Experimental results

Fe (Fm-3m, fcc, interstitial diffusion, for C) | experimental | activation energy of diffusion 1.4 eV
UO2 (annealed in W crucible in vacuum, for Xe) | experimental | activation energy of diffusion 3.9 eV
GaAs (film, Be concentration in the 10^18 cm-3 range, for Be, 873 to 1273 K) | experimental | activation energy of diffusion 1.9 eV
CaO (polycrystal, for Ca, 1123 to 1873 K) | experimental | activation energy of diffusion 3.5 eV
Ta (activation enthalpy of Snoek relaxation, for O) | experimental | activation energy of diffusion 1.1 eV
Au (Fm-3m, fcc, second term of two-exponential fit, for Au, 603 to 1333 K) | experimental | activation energy of diffusion 2.2 eV
As40S60 (amorphous, film, thermal diffusion from 17-20 nm Ag layer, for Ag, 393 to 448 K) | experimental | activation energy of diffusion 1.6 eV
Fe (fcc, for Ni) | experimental | activation energy of diffusion 2.9 eV